Some typical values of the forbidden gap are 0 eV for Zr5Ge3, 0 eV for Zr5Re24, 0 eV for Zr3Sn and 0 eV for Zr2Ir.